Measured properties

compound, source, density [g/cm³]
"Po (β, 293 K)", measured, 9.4
"Mg (drawn, annealed)", measured, 1.74
HgGa2Se4 (tetragonal), measured, 6.185
PbSiO3 (given as specific gravity), measured, 6.49
"Mn3Si (β, high-temperature form)", measured, 6.6
"HgAl2S4 (tetragonal, chalcopyrite type)", measured, 4.112
"Ca5In2Sb6 (orthorhombic, calculated from X-ray cell)", measured, 4.87
"K2CrO4 (β, hexagonal, 978 K)", measured, 2.408